compound	linear thermal expansion coefficient (measured) [10⁻⁶/K]
CaGeO3 (perovskite, along b, 295 to 520 K)	6.8
Pt0.798Ir0.202 (82 to 289 K)	7.69